According to lab measurements, Ti (hcp) has a shear modulus of 41 GPa.
According to lab measurements, Pd (1273 K) has a shear modulus of 27.4 GPa.
According to lab measurements, Rh has a shear modulus of 149.9 GPa.
According to lab measurements, (ZrO2)0.92(Y2O3)0.08 (ceramic, cubic, extrapolated to zero porosity, linear fit, 298 K) has a shear modulus of 88.24 GPa.
In the laboratory, Mg1.7Fe0.22SiH0.16O4 (Fd-3m, hydrous ringwoodite (γ), Voigt-Reuss-Hill average) shows a shear modulus of 103 GPa.
In the laboratory, TiO2 shows a shear modulus of 111 GPa.
According to lab measurements, Co (polycrystal, 99.6% purity, 1073 K) has a shear modulus of 46.2 GPa.
In the laboratory, ZnF2 shows a shear modulus of 39.4 GPa.